- Pt ((111) face, for CO): heat of adsorption (experimental) 139 kJ/mol
- Fe (chemisorption enthalpy, for NH3): heat of adsorption (experimental) 188 kJ/mol
- Fe (approximate, for CO): heat of adsorption (experimental) 180 kJ/mol
- SiO2 (second-law, tracer amounts, for TcCl4): heat of adsorption (experimental) 85 kJ/mol
- Pt ((111) face, dissociative, zero-coverage limit, per O2 molecule, for O2): heat of adsorption (experimental) 335 kJ/mol
- Ag (polycrystal, low coverage, for C2H4, 298 K): heat of adsorption (experimental) 36 kJ/mol
- Fe ((100) face, initial heat, low coverage, for CO): heat of adsorption (experimental) 105 kJ/mol
- Ni (polycrystal, low coverage, for C2H4, 298 K): heat of adsorption (experimental) 244 kJ/mol
- Ge (chemisorption, for O2): heat of adsorption (experimental) 554 kJ/mol
- Co (for O2): heat of adsorption (experimental) 490 kJ/mol
- SiO2 (powder, silicalite-1 (MFI), for N2, 300 K): heat of adsorption (experimental) 18 kJ/mol
- Fe ((100) face, bcc, initial or plateau value at low coverage, for H2): heat of adsorption (experimental) 100 kJ/mol
- SiO2 (quartz chromatography column surface, for OsO4): heat of adsorption (experimental) 38 kJ/mol
- Ni ((111) face, molecular, initial, for N2): heat of adsorption (experimental) 20 kJ/mol
- Fe ((111) face, α, initial, low coverage, dissociative, for H2): heat of adsorption (experimental) 88 kJ/mol
- Ni ((110) face, initial heat, low coverage, for C2H4, 300 K): heat of adsorption (experimental) 120 kJ/mol
- Pd ((210) face, low coverage, for CO): heat of adsorption (experimental) 148 kJ/mol
- Pd (dissociative, zero-coverage limit, for H2): heat of adsorption (experimental) 117 kJ/mol
- Pd ((111) face, initial heat, low coverage, for CO): heat of adsorption (experimental) 142 kJ/mol
- W ((111) face, for Xe): heat of adsorption (experimental) 39 kJ/mol
- Fe (initial heat of chemisorption, for H2): heat of adsorption (experimental) 134 kJ/mol
- ZnO ((0001) face, zero coverage, molecular adsorption on polished and annealed surface, for CO): heat of adsorption (experimental) 50 kJ/mol
- Ni ((111) face, desorption activation energy, for H2O): heat of adsorption (experimental) 57 kJ/mol
- Pd (polycrystal, low coverage, for H2, 298 K): heat of adsorption (experimental) 117 kJ/mol